Laboratory data

In the laboratory, TiBr4 shows a standard entropy of 243 J/(mol K). In the laboratory, SbF3 (orthorhombic, 298 K) shows a standard entropy of 127.2 J/(mol K). In the laboratory, SiO2 (amorphous, 298.15 K) shows a standard entropy of 48.5 J/(mol K). In the laboratory, ZnSO4 (298 K) shows a standard entropy of 110.6 J/(mol K). According to lab measurements, Ca3(PO4)2 (298 K) has a standard entropy of 241 J/(mol K). In the laboratory, S (298 K) shows a standard entropy of 31.8 J/(mol K). According to lab measurements, W (298 K) has a standard entropy of 32.65 J/(mol K). In the laboratory, Ag (Fm-3m, fcc, 298 K) shows a standard entropy of 42.68 J/(mol K). In the laboratory, PbBr2 (298 K) shows a standard entropy of 162 J/(mol K). In the laboratory, Ta (Im-3m, bcc, 298 K) shows a standard entropy of 41.472 J/(mol K). According to lab measurements, FeCr2O4 (chromite, 298 K) has a standard entropy of 142.68 J/(mol K). According to lab measurements, In2O3 (cubic, 298.15 K) has a standard entropy of 104.2 J/(mol K). According to lab measurements, CoSO4 (298 K) has a standard entropy of 117 J/(mol K). In the laboratory, SeO3 (298.15 K) shows a standard entropy of 91.7 J/(mol K). In the laboratory, TlBrO3 (298 K) shows a standard entropy of 168.6 J/(mol K). In the laboratory, RbClO4 (orthorhombic, 298 K) shows a standard entropy of 167 J/(mol K).